Laboratory data

Measurements on V (273 K) yield a density of 6117 kg/m³.
Measurements on Si3N4 (273 K) yield a density of 3183 kg/m³.
Measurements on H2O (hexagonal ice, ice, average of three data sets, 273.15 K) yield a density of 916.4 kg/m³.
Measurements on CdO (cubic, 298 K) yield a density of 8150 kg/m³.
Measurements on Co0.23Fe0.77 (approximate composition, typical value) yield a density of 7980 kg/m³.
By experiment, one obtains for B4C (R-3m, B4C type) a density of 2512 kg/m³.
By experiment, one obtains for Zn (approximate, rounded value) a density of 7100 kg/m³.
By experiment, one obtains for MgSiO3 (enstatite (orthorhombic)) a density of 3200 kg/m³.
Measurements on InAs (cubic -43m) yield a density of 5672 kg/m³.
Measurements on W (150 K) yield a density of 19340 kg/m³.
By experiment, one obtains for MgO (Fm-3m, periclase, rock salt type) a density of 3581 kg/m³.
By experiment, one obtains for U (polycrystal, 100 K) a density of 19210 kg/m³.
By experiment, one obtains for C (graphite, approximate, 293 K) a density of 2300 kg/m³.
By experiment, one obtains for TaB2 (hexagonal) a density of 12620 kg/m³.
Measurements on Ca yield a density of 1548 kg/m³.
By experiment, one obtains for CaTiSiO5 (C2/c, titanite) a density of 3480 kg/m³.